LiGaO2 (orthorhombic, along [100]) | experimental | linear thermal expansion coefficient 1.7 10⁻⁶/K
Si (298 to 1073 K) | experimental | linear thermal expansion coefficient 3.59 10⁻⁶/K
SrMoO4 (I41/a, powder, scheelite, in the basal plane, 923 K) | experimental | linear thermal expansion coefficient 12.96 10⁻⁶/K
AlN (ceramic, typical substrate value) | experimental | linear thermal expansion coefficient 4.1 10⁻⁶/K
Cr0.944Fe0.056 (film, electrodeposited, 6% Fe taken as weight percent, 293 to 1323 K) | experimental | linear thermal expansion coefficient 11.7 10⁻⁶/K
Au (mean from room temperature to an upper limit between 100 and 390 C) | experimental | linear thermal expansion coefficient 14 10⁻⁶/K
TaSi2 (film, approximate) | experimental | linear thermal expansion coefficient 9 10⁻⁶/K
Al2O3 (ceramic, 99.2% Al2O3, 0.6% SiO2, 289 to 1283 K) | experimental | linear thermal expansion coefficient 7.2 10⁻⁶/K
Fe2(MoO4)3 (orthorhombic Sc2(WO4)3 type, along a, 823 to 1023 K) | experimental | linear thermal expansion coefficient -2.28 10⁻⁶/K
Mg2Al4Si5O18 (cordierite, approximate value, 298 to 1273 K) | experimental | linear thermal expansion coefficient 2 10⁻⁶/K
MgO (powder, fine-grained sample, 453 K) | experimental | linear thermal expansion coefficient 13.2 10⁻⁶/K
Si3N4 | experimental | linear thermal expansion coefficient 1.5 10⁻⁶/K
Nd0.75Sr0.25MnO3 | experimental | linear thermal expansion coefficient 10.7 10⁻⁶/K
BeAl2O4 (alexandrite (chrysoberyl), Cr-doped, along c) | experimental | linear thermal expansion coefficient 6.7 10⁻⁶/K
TiO2 (P42/mnm, rutile, along c, 298 to 1173 K) | experimental | linear thermal expansion coefficient 10.4 10⁻⁶/K
Re (P63/mmc, hcp (A3), in the basal plane, 293 to 1273 K) | experimental | linear thermal expansion coefficient 6.8 10⁻⁶/K
B (mean coefficient up to this temperature, 1000 K) | experimental | linear thermal expansion coefficient 8.28 10⁻⁶/K
Be (hcp, 293 K) | experimental | linear thermal expansion coefficient 11.5 10⁻⁶/K
Si (600 K) | experimental | linear thermal expansion coefficient 3.84 10⁻⁶/K
Bi2Sr2Ca2Cu3O10 (Bi2223, in the basal plane, 293 K) | experimental | linear thermal expansion coefficient 8.3 10⁻⁶/K
GeO2 (P42/mnm, rutile, in the basal plane, 923 K) | experimental | linear thermal expansion coefficient 11.6 10⁻⁶/K
Cd (273 to 373 K) | experimental | linear thermal expansion coefficient 29.8 10⁻⁶/K
LiSrAlF6 (Cr-doped laser crystal, along c) | experimental | linear thermal expansion coefficient -10 10⁻⁶/K
Mg2SiO4 (forsterite, 293 to 373 K) | experimental | linear thermal expansion coefficient 8.5 10⁻⁶/K
Be (P63/mmc, hcp, along c, 293 K) | experimental | linear thermal expansion coefficient 8.9 10⁻⁶/K
C (cubic, 600 K) | experimental | linear thermal expansion coefficient 2.8 10⁻⁶/K
Fe (773 K) | experimental | linear thermal expansion coefficient 16.5 10⁻⁶/K
Lu2(MoO4)3 (orthorhombic, 473 to 1073 K) | experimental | linear thermal expansion coefficient -5.67 10⁻⁶/K
Te (300 K) | experimental | linear thermal expansion coefficient 18.8 10⁻⁶/K
La0.7Sr0.3MnO3 | experimental | linear thermal expansion coefficient 12 10⁻⁶/K
SiC (F-43m, 3C, 773 K) | experimental | linear thermal expansion coefficient 4.6 10⁻⁶/K
La3Ga5SiO14 (langasite, in the basal plane) | experimental | linear thermal expansion coefficient 5.63 10⁻⁶/K